Reported measurements

composition	magnetic order (measured)
Mn2As (atomically ordered)	antiferromagnetic
NdRh2Ge2	antiferromagnetic